Al (film, from light emission of electron-bombarded thin film, not energy loss) by measurement -> bulk plasmon energy 15 eV
PbSe by measurement -> bulk plasmon energy 15 eV
SnO (valence band plasmon, bulk component) by measurement -> bulk plasmon energy 14 eV
CaF2 (F 2p valence band plasmon) by measurement -> bulk plasmon energy 17 eV
Ag (plasma radiation peak under electron bombardment, not energy loss) by measurement -> bulk plasmon energy 3.8 eV
Si (main loss peak position at 2 keV primary energy) by measurement -> bulk plasmon energy 17 eV
Mg (optical plasma resonance, not energy loss, 293 K) by measurement -> bulk plasmon energy 10 eV
LaB6 (maximum of optical energy loss function, conduction-electron plasmon screened by interband transitions) by measurement -> bulk plasmon energy 2 eV
LiF (small momentum transfer) by measurement -> bulk plasmon energy 25 eV
GaP (298 K) by measurement -> bulk plasmon energy 16 eV
NaCl (Fm-3m, NaCl structure) by measurement -> bulk plasmon energy 16 eV
InSb (approximate peak position, 0.8 eV resolution) by measurement -> bulk plasmon energy 14 eV
Ca by measurement -> bulk plasmon energy 8.7 eV
C (diamond) by measurement -> bulk plasmon energy 33 eV
NaCl (dominant loss peak, often interpreted as volume plasmon) by measurement -> bulk plasmon energy 16 eV
Pt80Co20 ((111) face, ordered alloy; value varies with primary electron energy) by measurement -> bulk plasmon energy 25 eV
C60 (fullerite, main sigma+pi plasmon peak) by measurement -> bulk plasmon energy 26 eV
LiC6 (stage 1 graphite intercalation compound, all-valence-electron plasmon, momentum transfer near 0.1 1/A) by measurement -> bulk plasmon energy 26 eV
C (film, diamond-like carbon) by measurement -> bulk plasmon energy 32 eV
C (graphite, pi+sigma plasmon, momentum transfer perpendicular to c, approximate, in the basal plane) by measurement -> bulk plasmon energy 27 eV
Be (film, 22 keV electrons) by measurement -> bulk plasmon energy 19 eV